GaAs (at 632.8 nm, clean unprocessed wafer, apparent value without surface-layer correction, 298 K) by measurement -> refractive index 3.84
ZrSiO4 (I41/amd, at 589 nm, zircon, single value for anisotropic crystal) by measurement -> refractive index 1.952
ZrO2 (film, sputtered film, visible range) by measurement -> refractive index 2.15
Sr0.6Ba0.4Nb2O6 (at 514.5 nm, tungsten bronze, along c) by measurement -> refractive index 2.33
Be3Al2Si6O18 (at 589 nm, beryl, greatest principal value) by measurement -> refractive index 1.6
MgO (Fm-3m, at 486 nm, periclase, rock-salt) by measurement -> refractive index 1.7475
Sb (at 1500 nm, in the basal plane) by measurement -> refractive index 4.6786
Be3Al2Si6O18 (P6/mcc, beryl, natural gem) by measurement -> refractive index 1.58
Li2SiF6(H2O)2 (at 589 nm, greatest principal value) by measurement -> refractive index 1.3
SiO2 (amorphous, at 486.1 nm, vitreous silica, fused rock crystal) by measurement -> refractive index 1.4632
CePO4 (at 589 nm, monazite, natural mineral, mixed rare earths, least principal value) by measurement -> refractive index 1.8
Ce2(MoO4)3 (at 589 nm, least principal value) by measurement -> refractive index 2.0277